- Ru2Ge3 (Pbcn, orthorhombic Ru2Ge3 type, shortest of several inequivalent distances, for Ge-Ge): bond length (experimental) 2.817 Å
- Fe (α, for Fe-Fe): bond length (experimental) 2.48 Å
- FeGe (P6/mmm, B35, shortest Fe-Fe distance, 3f-3f, for Fe-Fe): bond length (experimental) 2.5 Å
- Al2MgO4 (Fd-3m, spinel, for Mg-O): bond length (experimental) 1.91 Å